## CoP3 (Im-3, polycrystal, 2.7e+19 carriers per cm³, skutterudite, hot-pressed, 97.5% dense, Hall, 298 K)
Measured results
hole mobility: 493 cm²/(V s)

## PbS (cubic)
Measured results
hole mobility: 350 cm²/(V s)